Experiments find that PbWO4 (P21/c, raspite, monoclinic, 298 K) has a density of 8.46 g/cm³.
Experiment gives Na7Al2Sb5 (monoclinic, calculated from X-ray cell) a density of 3.6 g/cm³.
Experiments find that K2ZrSi3O9 (P-6, wadeite) has a density of 3.11 g/cm³.
Experiment gives Be (hexagonal) a density of 1.9 g/cm³.
Experiments find that Cu2Al2(AsO4)2(OH)4(H2O) (luetheite, measured specific gravity) has a density of 4.28 g/cm³.
Experiment gives AlO(OH) (boehmite) a density of 3.03 g/cm³.
Experiment gives K2LaBr5 (Ce-doped) a density of 3.9 g/cm³.
Experiment gives Mn0.44Ti0.51O (Fd-3m, spinel type, X-ray, vacancies not counted) a density of 5.31 g/cm³.